Measured properties

compound, source, standard entropy [J/(mol K)]
Na2O (298 K), measured, 75.3
CoCl2(H2O)6 (298 K), measured, 343.1
MgSiO3 (298 K), measured, 67.78
"ReO2 (orthorhombic, 298 K)", measured, 47.8
Ag3Sb (298 K), measured, 167
"As (α, hexagonal, 298.15 K)", measured, 36
"Mn (α, 298 K)", measured, 32.02
"Ca5(PO4)3OH (hydroxyapatite, 298 K)", measured, 390.37
"Tm (hexagonal, 298 K)", measured, 74
"Fe0.95O (wüstite, 298 K)", measured, 59.4
Rb2S (298 K), measured, 134
TeO2 (298 K), measured, 69.88